compound & method & density [g/cm³] \\
\hline
PbO2 (P42/mnm, plattnerite, calculated from X-ray cell) & experiment & 9.63 \\